Experimental results

- Na2Ni2TeO6 (P63/mcm): unit cell (experimental) a = 5.204 Å, c = 11.138 Å
- Ni7S6 (godlevskite (α), orthorhombic Bmmb): unit cell (experimental) a = 3.27 Å, b = 16.16 Å, c = 11.36 Å
- Cr (film, 30 nm film on MgO(100)): unit cell (experimental) a = 2.884 Å
- LaOFeAs (powder, orthorhombic, 120 K): unit cell (experimental) a = 5.68 Å, b = 5.71 Å, c = 8.72 Å
- Pu (I4/mmm, δ′, high-temperature phase): unit cell (experimental) a = 3.339 Å, c = 4.446 Å
- FeSO4(H2O) (szomolnokite): unit cell (experimental) a = 7.078 Å, b = 7.549 Å, c = 7.773 Å
- CdO (cubic): unit cell (experimental) a = 4.69 Å
- Zn (hcp): unit cell (experimental) a = 2.664 Å, c = 4.945 Å